Values from experiment

According to lab measurements, Zr4Al3 (chemical interdiffusion, Zr-Zr2Al3 diffusion couple, for Al) has a diffusion prefactor D0 of 200000 cm²/s.